formula	unit cell (measured)
Cd4GeS6 (monoclinic)	b = 7.088 Å
CaSiO3 (wollastonite-1A)	a = 7.926 Å, b = 7.32 Å, c = 7.067 Å
Co5P3Si2	a = 5.06 Å, b = 3.264 Å, c = 5.653 Å
CsMnF4(H2O)2 (monoclinic, C2/c)	a = 11.907 Å, b = 6.597 Å, c = 9.316 Å
LaAlO3 (pseudocubic cell)	a = 3.793 Å
TaP (β, β-NbP type)	a = 3.33 Å, c = 11.39 Å
Cs(UO2)(SeO3)(HSeO3)(H2O)3 (P21/n setting)	a = 8.673 Å, b = 10.452 Å, c = 13.235 Å
NaCrSe2 (F5_1 type)	a = 3.71 Å, c = 20.29 Å
Na2KC60 (fcc above 305 K)	a = 14.18 Å
EuSi2 (I41/amd, α-ThSi2 type, high-pressure high-temperature synthesised form)	a = 4.304 Å, c = 13.65 Å
NiSO4(H2O)4 (powder, orthorhombic indexing, Z = 4)	a = 5.81 Å, b = 13.2 Å, c = 7.77 Å
Sr2Si5N8 (orthorhombic)	a = 5.71 Å, b = 6.822 Å, c = 9.341 Å
U2.9Ni3Sn3.9 (I-43d, Y3Au3Sb4 type, 298 K)	a = 9.358 Å
Tl2Ba2CuO6 (I4/mmm, Tl-2201, tetragonal)	a = 3.87 Å, c = 23.28 Å
Cd6Gd (Im-3, 1/1 approximant, Tsai-type)	a = 15.441 Å
BiOCl (bismoclite)	a = 3.9 Å, c = 7.38 Å